Values from experiment

compound, source, electronic permittivity
NaCl (from squared refractive index), measured, 2.4